Reported measurements

## CaF2 (Fm-3m, fluorite)
Lab-measured results
unit cell: a = 5.47 Å

## Pb5(PO4)3F (P63/m, powder, apatite)
Lab-measured results
unit cell: a = 9.76 Å, c = 7.29 Å

## Er8CoGa3 (Pr8CoGa3 type)
Lab-measured results
unit cell: a = 9.918 Å, c = 6.813 Å

## EuBa2HfO5.5 (Fm-3m)
Lab-measured results
unit cell: a = 8.349 Å